Values from experiment

Fe(SO4)(OH)(H2O)5 (R-3, at 589 nm, fibroferrite, along c) by measurement -> refractive index 1.571
AlPO4 (at 589 nm, berlinite, in the basal plane) by measurement -> refractive index 1.524
Cu(UO2)2(PO4)2(H2O)12 (I4/mmm, at 589 nm, torbernite, water content not fixed, 8-12 H2O per formula, in the basal plane) by measurement -> refractive index 1.592
TiO2 (I41/amd, at 589 nm, anatase, mean of principal indices) by measurement -> refractive index 2.534
Ta2O5 (at 1500 nm, thin-film databook value) by measurement -> refractive index 2
BaBe(PO4)F (I41/amd, at 589 nm, babefphite, in the basal plane) by measurement -> refractive index 1.629
LiNbO3 (at 1150 nm, trigonal, along c) by measurement -> refractive index 2.15
Ag3AsS3 (R3c, at 632.8 nm, proustite, along c, 293 K) by measurement -> refractive index 2.7391